Reported measurements

| formula | extinction coefficient, lab-measured |
|---|---|
| ReSi1.75 (at 1549.8 nm) | 0.791 |
| Ti (film, at 1500 nm, indicative, varies with preparation) | 4.535 |
| ZnS (at 193 nm, hexagonal, 298 K) | 1.3 |
| GaP (at 71800 nm) | 0.00434 |